Experimental results

Q: What linear thermal expansion coefficient has been measured for U (orthorhombic)?
A: 13 10⁻⁶/K.

Task: give the experimental result for TiB2 (ceramic, 298 to 2273 K).
Answer: linear thermal expansion coefficient 8.8 10⁻⁶/K

Task: give the experimental result for Al2TiO5 (ceramic).
Answer: linear thermal expansion coefficient 0.5 10⁻⁶/K

Task: give the experimental result for Nd2O3 (1400 K).
Answer: linear thermal expansion coefficient 15.3 10⁻⁶/K

Q: What linear thermal expansion coefficient has been measured for SiO2 (amorphous, quartz glass)?
A: 0.67 10⁻⁶/K.

Task: give the experimental result for ZrO2 (polycrystal, cubic).
Answer: linear thermal expansion coefficient 10.5 10⁻⁶/K

Q: What linear thermal expansion coefficient has been measured for (Fe0.93Ni0.07)3C (polycrystal, cementite, mean from 293 K to Curie temperature, along a, 293 K)?
A: 7 10⁻⁶/K.

Q: What linear thermal expansion coefficient has been measured for PbF2 (cubic)?
A: 29 10⁻⁶/K.

Task: give the experimental result for GdB4 (ceramic, quasi-isotropic mean, pressed and sintered, 293 to 1273 K).
Answer: linear thermal expansion coefficient 7 10⁻⁶/K

Q: What linear thermal expansion coefficient has been measured for Sb (along c, 200 K)?
A: 16.15 10⁻⁶/K.

Q: What linear thermal expansion coefficient has been measured for Si3N4 (ceramic, 500 K)?
A: 2.7 10⁻⁶/K.

Q: What linear thermal expansion coefficient has been measured for H2O (ice, 263 K)?
A: 55.8 10⁻⁶/K.

Q: What linear thermal expansion coefficient has been measured for Nb2O5?
A: -1 10⁻⁶/K.

Task: give the experimental result for BeO (hexagonal, along c, 300 K).
Answer: linear thermal expansion coefficient 5.9 10⁻⁶/K

Q: What linear thermal expansion coefficient has been measured for Cr (293 K)?
A: 4.1 10⁻⁶/K.

Task: give the experimental result for SiO2 (amorphous, 293 to 473 K).
Answer: linear thermal expansion coefficient 0.56 10⁻⁶/K

Q: What linear thermal expansion coefficient has been measured for Ni (673 K)?
A: 14.8 10⁻⁶/K.

Q: What linear thermal expansion coefficient has been measured for CuGaSe2 (I-42d, chalcopyrite, along c)?
A: 5 10⁻⁶/K.

Task: give the experimental result for Cu0.944Sn0.056 (well-annealed, 10 wt% Sn, provisional values, 700 K).
Answer: linear thermal expansion coefficient 20.8 10⁻⁶/K

Task: give the experimental result for BeO (ceramic).
Answer: linear thermal expansion coefficient 8.4 10⁻⁶/K

Task: give the experimental result for CeNi (peak value, near 100 K, along a, 100 K).
Answer: linear thermal expansion coefficient 200 10⁻⁶/K

Task: give the experimental result for KBr (cubic, temperature range uncertain).
Answer: linear thermal expansion coefficient 42 10⁻⁶/K

Q: What linear thermal expansion coefficient has been measured for LiF (Fm-3m, NaCl structure, 600 K)?
A: 43.6 10⁻⁶/K.

Task: give the experimental result for Ir0.7504Os0.1264Pt0.1232 (well-annealed alloy, provisional value, 293 K).
Answer: linear thermal expansion coefficient 6.7 10⁻⁶/K